| compound | unit cell, experimental |
|---|---|
| HfSi2 (C49) | a = 3.69 Å, b = 14.46 Å, c = 3.64 Å |
| Ca2Al1.38Fe0.62O5 | a = 5.51 Å, b = 14.48 Å, c = 5.31 Å |
| ZnGa2Te4 (tetragonal) | a = 5.939 Å, c = 11.89 Å |
| Sc5Ge3 (P63/mcm, Mn5Si3 type) | a = 7.939 Å, c = 5.883 Å |
| TiO2 (I41/amd, film, anatase, sol-gel, annealed at 673 K) | a = 3.772 Å, c = 9.482 Å |
| Nb3.7Fe2.3N (η, Fe-rich limit of Nb(4-x)Fe(2+x)N) | a = 11.31 Å |
| CuAl2 (I4/mcm, C16) | a = 6.05 Å, c = 4.88 Å |
| Al5(PO4)3(SO4)(OH)4(H2O)4 (kribergite, triclinic) | a = 18.126 Å, b = 13.519 Å, c = 7.5 Å |
| LiNi0.5Ti0.5O2 (LiFeO2 type (NaCl superstructure or random)) | a = 4.144 Å |
| Cs2UO4 (ceramic, spark plasma sintered sample, 298 K) | a = 4.392 Å, c = 14.833 Å |
| HoMn2 (Fd-3m, C15 cubic Laves) | a = 7.518 Å |
| Ag0.5Fe1.5SnS4 | a = 10.53 Å |
| Na8H0.88(CO3)1.44(H2O)2Al6Si6O24 (P63, cancrinite type) | a = 12.644 Å, c = 5.146 Å |
| CoFe1.7Zn0.3O4 (Fd-3m, ceramic, spinel) | a = 8.401 Å |
| Mn(NH3)6I2 (Fm-3m, K2PtCl6 type) | a = 11.04 Å |
| KBr (calculated from density assuming 4 formula units per cubic cell, Avogadro number 6.2e23) | a = 6.59 Å |